Values from experiment

[experimental] Si (77 K): thermal conductivity = 1330 W/(m K)